SiC (high-purity particles) by measurement -> linear thermal expansion coefficient 4.9 10⁻⁶/K
Fe3Al (DO3, listed for Cr-containing Fe3Al (about 5% Cr, minor Mo, Nb, Zr, B)) by measurement -> linear thermal expansion coefficient 11.5 10⁻⁶/K